Measured properties

composition	superconducting temperature (lab-measured) [K]
YBa2Cu3O7 (film, (110)-oriented film, 60 nm thick)	88
TiO (approximate value)	2
Sm0.95La0.05FeAsO0.85F0.15 (ZrCuSiAs type)	57.3
ErRh4B4 (upper transition of re-entrant superconductor)	8.73
Na0.3CoO2(H2O)1.3 (P63/mmc, approximate value)	4
V3Al (Pm-3n, A15)	11.7
Ti60Hf5Nb35 (polycrystal, recrystallized 875 C, then cold drawn wire)	8.5
BaFe2(As0.68P0.32)2 (122-type)	30